Laboratory data

formula, source, density [g/cm³]
HfB2 (hexagonal), experimental, 11